Laboratory data

CeSn3 (Pm-3m, ordered Cu3Au type) was studied experimentally, and its unit cell equals a = 4.72 Å.

ThFeNi4 (P-3m1, powder, CaCu5 type variant, 300 K) was studied experimentally, and its unit cell equals a = 4.98 Å, c = 4.03 Å.

BaFeSi4O10 (P4/ncc, gillespite) was studied experimentally, and its unit cell equals a = 7.5 Å, c = 16.05 Å.

As measured, Mn4N (ε, face-centered cubic) is found to have a unit cell of a = 3.86 Å.